KCl (enthalpy per Schottky pair) | lab-measured | Schottky defect formation energy 2.3 eV
KCl (per Schottky pair, intrinsic region) | lab-measured | Schottky defect formation energy 2.26 eV
LiBr (543 to 813 K) | lab-measured | Schottky defect formation energy 1.8 eV
PbS (neutral vacancy pair) | lab-measured | Schottky defect formation energy 2.4 eV
NaCl (formation enthalpy) | lab-measured | Schottky defect formation energy 2.44 eV
LiF (Fm-3m, rocksalt, quenched samples, vacancy pairs neglected) | lab-measured | Schottky defect formation energy 2.45 eV
KCl (Fm-3m, NaCl structure) | lab-measured | Schottky defect formation energy 2.24 eV